{"formula": "CeCu2Si2 (I4/mmm, ThCr2Si2 type, third sample, no spurious X-ray reflections)", "source": "experimental", "superconducting temperature [K]": 0.45}
{"formula": "Hg (solid, isotope mixture, mean atomic mass 199.5)", "source": "experimental", "superconducting temperature [K]": 4.185}
{"formula": "Sn (zero magnetic field)", "source": "experimental", "superconducting temperature [K]": 3.7}
{"formula": "NbN (tetragonally distorted NaCl type)", "source": "experimental", "superconducting temperature [K]": 8.9}
{"formula": "Mo0.95Re0.05 (Im-3m, bcc)", "source": "experimental", "superconducting temperature [K]": 1.5}
{"formula": "UPt3 (lower of two listed transitions)", "source": "experimental", "superconducting temperature [K]": 0.48}
{"formula": "Bi (amorphous, film)", "source": "experimental", "superconducting temperature [K]": 6.1}
{"formula": "Mo3Ge (A15, disordered sample, residual resistivity about 45 uohm cm)", "source": "experimental", "superconducting temperature [K]": 3}